Reported measurements

## Fe0.942C0.058 (martensite, Fe nearest neighbour to octahedral C, for Fe, 298 K)
Experimental results
quadrupole splitting: 0.19 mm/s

## CaLaBa(Cu0.99Fe0.01)3O7 (P4/mmm, polycrystal, tetragonal, species A, Cu(1) square planar chain site, aged 12 years, for Fe, 298 K)
Experimental results
quadrupole splitting: 1.66 mm/s

## FeTiO3.30 (film, octahedral Fe3+ site, epitaxial film, paramagnetic, for Fe, 298 K)
Experimental results
quadrupole splitting: 0.58 mm/s

## Cu5FeS4 (bornite, tetrahedral Fe3+, for Fe, 298 K)
Experimental results
quadrupole splitting: 0.22 mm/s

## Fe2.9Sn0.1O4 (powder, Sn2+ doublet, below Verwey transition, for Sn, 80 K)
Experimental results
quadrupole splitting: 2.06 mm/s

## Fe(OH)2 (P-3m1, CdI2 type, e2qQ/2 from magnetic spectrum, for Fe, 4.2 K)
Experimental results
quadrupole splitting: 3.06 mm/s

## Na2Fe5Si8O24H2 (riebeckite, Fe2+ at M(1), for Fe, 298 K)
Experimental results
quadrupole splitting: 2.83 mm/s

## SnO (orthorhombic, for Sn)
Experimental results
quadrupole splitting: 2.2 mm/s

## K2RuCl5(H2O) (half e2qQ of the excited state, for Ru, 4.2 K)
Experimental results
quadrupole splitting: 0.32 mm/s

## K2Fe(CN)5NO (for Fe, 298 K)
Experimental results
quadrupole splitting: 1.85 mm/s

## BaFe11MnO19 (powder, hexaferrite, 12k site, component 2, magnetic sextet, for Fe, 300 K)
Experimental results
quadrupole splitting: 0.4 mm/s

## AuTm (for Au, 4.2 K)
Experimental results
quadrupole splitting: 4.36 mm/s

## MnTiO3 (I, dilute Fe probe, for Fe, 298 K)
Experimental results
quadrupole splitting: 0.8 mm/s

## (NH4)2FeF5 (β, average value, for Fe, 77 K)
Experimental results
quadrupole splitting: 1.167 mm/s

## Li0.5Mg0.15Cr1.25Fe1.15O4 (ceramic, spinel, tetrahedral A site, magnetic sextet, for Fe, 77 K)
Experimental results
quadrupole splitting: 0.01 mm/s

## FeBr2(H2O)2 (for Fe, 298 K)
Experimental results
quadrupole splitting: 2.49 mm/s

## SrFe12O19 (P63/mmc, powder, magnetoplumbite, 4f1 site, for Fe, 298 K)
Experimental results
quadrupole splitting: 0.19 mm/s

## K0.9Na0.1Mg1.4Fe0.9Al4.4Si10.3O30 (osumilite, channel Fe2+, for Fe, 298 K)
Experimental results
quadrupole splitting: 1.86 mm/s

## Gd3Ni7B2 (2(c) site, for Gd)
Experimental results
quadrupole splitting: 5.22 mm/s

## Li0.5Fe0.05Ta0.95S2 (P-3m1, powder, 1T, doublet 2 of 2, high-spin Fe2+, for Fe, 298 K)
Experimental results
quadrupole splitting: 1.34 mm/s

## SnSO4 (for Sn)
Experimental results
quadrupole splitting: 1 mm/s

## Mn0.97Fe0.03Te2 (Pa-3, powder, pyrite, for Fe, 293 K)
Experimental results
quadrupole splitting: 1.28 mm/s

## Eu0.2Gd0.8FeO3 (for Fe, 298 K)
Experimental results
quadrupole splitting: 0.03 mm/s

## Mg0.13Fe0.87SiO3 (Pbca, orthopyroxene, M2 site, for Fe, 295 K)
Experimental results
quadrupole splitting: 1.96 mm/s

## Ti0.85Fe0.15O2 (P42/mnm, powder, rutile, Fe2+ doublet, mechanically alloyed TiO2 + Fe2O3, for Fe, 298 K)
Experimental results
quadrupole splitting: 2.21 mm/s

## YSr2Cu2.8Fe0.2O7 (doublet I, square-planar Cu(1) site; oxygen content nominal, for Fe, 298 K)
Experimental results
quadrupole splitting: 1.82 mm/s

## FeOOH (akaganéite (β), outer of two doublets, synthetic, halide-containing, for Fe, 298 K)
Experimental results
quadrupole splitting: 0.95 mm/s

## Fe2TiO5 (Fe3+ high-spin, for Fe)
Experimental results
quadrupole splitting: 0.7 mm/s

## CaLaBaCu2.94Fe0.06O7 (P4/mmm, doublet E, Fe clusters in Cu(1) sites, for Fe, 298 K)
Experimental results
quadrupole splitting: 0.65 mm/s

## FeNb0.6W0.4O4 (intermediate-valence Fe doublet, for Fe, 77 K)
Experimental results
quadrupole splitting: 1.88 mm/s

## Fe4(OH)8Cl(H2O)1.5 (chloride green rust, Fe3+ site, for Fe, 78 K)
Experimental results
quadrupole splitting: 0.41 mm/s

## Na2SnS2Se (for Sn, 77 K)
Experimental results
quadrupole splitting: 1.2 mm/s